Measurements on AgO (298 K) yield a formation enthalpy of -14 kJ/mol.